Reported measurements

Researchers measured Co (P63/mmc, α (hcp), adiabatic, 298 K) and found that its elastic constant C44 is 75 GPa.

Researchers measured Fe (cubic, 298 K) and found that its elastic constant C44 is 111 GPa.

Researchers measured SiC (α, 298 K) and found that its elastic constant C44 is 168 GPa.

When SiO2 (quartz) is measured, the elastic constant C44 is 60 GPa.

Researchers measured Ho (300 K) and found that its elastic constant C44 is 26 GPa.

Researchers measured NaCl (rock salt) and found that its elastic constant C44 is 13 GPa.

Researchers measured Hf (α, adiabatic, 298 K) and found that its elastic constant C44 is 56 GPa.

When KH2PO4 (293 K) is measured, the elastic constant C44 is 13 GPa.

When CdTe (F-43m, zincblende, 298 K) is measured, the elastic constant C44 is 20 GPa.

Researchers measured Ca0.591Na0.409Mg0.591Al0.409Si2O6 (omphacite, hydrous, about 710 ppm water) and found that its elastic constant C44 is 76 GPa.

Researchers measured W (293 K) and found that its elastic constant C44 is 153 GPa.

Researchers measured Xe (Fm-3m, fcc, 10 K) and found that its elastic constant C44 is 3 GPa.

Researchers measured Sr8Ga16Ge30 (298 K) and found that its elastic constant C44 is 37 GPa.

When Cr (cubic, adiabatic, 298 K) is measured, the elastic constant C44 is 101 GPa.

When Pb(Mg0.2333Nb0.4667Ti0.3)O3 is measured, the elastic constant C44 is 54 GPa.

When Al2O3 (sapphire, synthetic sapphire, 293 K) is measured, the elastic constant C44 is 147 GPa.

When Mg1.8Fe0.2SiO4 (olivine, 300 K) is measured, the elastic constant C44 is 64 GPa.

When Fe (Im-3m, bcc, 298 K) is measured, the elastic constant C44 is 118 GPa.

Researchers measured Mg (hexagonal, adiabatic, 298 K) and found that its elastic constant C44 is 16 GPa.

Researchers measured Pr (300 K) and found that its elastic constant C44 is 14 GPa.

Researchers measured BaSO4 (barite, 308 K) and found that its elastic constant C44 is 12 GPa.

When Y3Al5O12 is measured, the elastic constant C44 is 114 GPa.

Researchers measured Si3N4 (amorphous, film, isotropic PECVD film, 497 nm thick, density 2.5 g/cm3) and found that its elastic constant C44 is 40 GPa.

Researchers measured GaAs (77.4 K) and found that its elastic constant C44 is 60 GPa.

When Re (hexagonal, 298 K) is measured, the elastic constant C44 is 162 GPa.

Researchers measured CdTe and found that its elastic constant C44 is 20 GPa.

When Cu3Au is measured, the elastic constant C44 is 66 GPa.

When SiO2 (amorphous, fused quartz) is measured, the elastic constant C44 is 31 GPa.

When Mg (P63/mmc, hcp, adiabatic, 298 K) is measured, the elastic constant C44 is 16 GPa.

When PbTiO3 is measured, the elastic constant C44 is 65 GPa.

Researchers measured Ni (298 K) and found that its elastic constant C44 is 124 GPa.

When Sn (tetragonal, adiabatic, 298 K) is measured, the elastic constant C44 is 22 GPa.